Laboratory data

| compound | standard entropy [cal/(mol K)], experimental |
|---|---|
| KAlSi3O8 (C2/m, sanidine, 298.15 K) | 56.94 |
| Na2Si2O5 (β, form stable up to 951 K, 298 K) | 39.21 |
| MgFe2O4 (Fd-3m, magnesioferrite, 298.15 K) | 29.6 |
| PbCl2 (cotunnite, 298 K) | 32.5 |
| MnCl2(H2O)1 (298 K) | 41.6 |
| K2CO3 (298 K) | 37.4 |
| ThN (298 K) | 13.4 |
| InSe (298 K) | 19.5 |
| NiCl2(H2O)4 (298.15 K) | 58 |
| As4O6 (octahedral crystals, 298 K) | 51.2 |
| Ba2SiO4 (298 K) | 43.5 |
| La2(SeO4)3 (298 K) | 81 |
| Ta (298 K) | 9.4 |
| Ba(BrO3)2 (298 K) | 59 |
| FeSi2 (β-lebeauite, 298 K) | 13.3 |
| Al2SiO5 (sillimanite) | 25 |